Measured properties

Tl2O | measured | formation enthalpy -42.8 kcal/mol
CrSi2 (298 K) | measured | formation enthalpy -23.1 kcal/mol
CaWO4 (298 K) | measured | formation enthalpy -392.5 kcal/mol
HgCl2 (298 K) | measured | formation enthalpy -53 kcal/mol
Al2O3 | measured | formation enthalpy -380.2 kcal/mol
GeO2 (tetragonal, 298 K) | measured | formation enthalpy -138.7 kcal/mol
MnBr2(H2O) | measured | formation enthalpy -164.4 kcal/mol
Sb2O3 (orthorhombic) | measured | formation enthalpy -169.3 kcal/mol
NiS (α, 298 K) | measured | formation enthalpy -22.5 kcal/mol
VCl3 (AsI3 type, 298 K) | measured | formation enthalpy -134 kcal/mol
CeS (recalculated from published reaction heats, 298 K) | measured | formation enthalpy -110.6 kcal/mol
Al(OH)3 (298 K) | measured | formation enthalpy -307 kcal/mol